## FeBe5
Experimental results
magnetic order: ferromagnetic

## Cs2MnCl4 (tetragonal)
Experimental results
magnetic order: antiferromagnetic

## NaV2O4 (metallic)
Experimental results
magnetic order: antiferromagnetic

## BiCrO3 (C2/c, monoclinic C2/c, G-type, with weak ferromagnetism)
Experimental results
magnetic order: antiferromagnetic

## Tb2O2Se (P-3m1)
Experimental results
magnetic order: antiferromagnetic

## MnTe (hexagonal layered)
Experimental results
magnetic order: antiferromagnetic

## KFeS2 (linear chain antiferromagnet)
Experimental results
magnetic order: antiferromagnetic

## La0.7Sr0.2Na0.1MnO3 (powder, rhombohedral perovskite)
Experimental results
magnetic order: ferromagnetic

## UP0.75S0.25 (Fm-3m, NaCl type, type IA below 20 K)
Experimental results
magnetic order: antiferromagnetic

## DyFeO3 (orthorhombic, canted)
Experimental results
magnetic order: antiferromagnetic

## HoS (type II, zero field, deduced from magnetization)
Experimental results
magnetic order: antiferromagnetic

## TbPO4 (I41/amd, zircon type)
Experimental results
magnetic order: antiferromagnetic

## Y3Fe62B14
Experimental results
magnetic order: ferromagnetic

## UNi2Al3 (hexagonal)
Experimental results
magnetic order: antiferromagnetic

## Ga0.92Mn0.08As (cubic)
Experimental results
magnetic order: ferromagnetic

## VAu4 (ordered alloy)
Experimental results
magnetic order: ferromagnetic